Experimental results

formula, source, heat capacity [J/(mol K)]
HgSe (300 K), experimental, 49.8
"Al2O3 (Alundum (fused alumina), 298 K)", experimental, 79.5
"ZnSO4(H2O)6 (C2/c, 298 K)", experimental, 358
"MgSiO3 (clinoenstatite, presumably 298 K)", experimental, 79.1
Li2CO3 (298 K), experimental, 97.4
Tm (298.15 K), experimental, 27.03
"Th (mean over the temperature range, 273 to 373 K)", experimental, 26.8
"Mg (mean over range, 273 to 373 K)", experimental, 24.8
RbF (283 K), experimental, 50.2
Hf (298.15 K), experimental, 25.52
"BN (P63/mmc, hexagonal)", experimental, 17.6
AgMg (298 K), experimental, 50.2